The valence and conduction bands of Tl2Sn2S5 are separated by around 1.17 eV.

Another example is Tl4SiSe4, with a bandgap of approximately 1.7 eV.

Tl6SI4 is characterized by a bandgap of 2.04 eV.

The bandgap in Tl6SeI4 amounts to around 1.86 eV.

TlI exhibits a bandgap of about 2.8 eV.

Take the bandgap of Tl2SnS3 to be around 1.44 eV.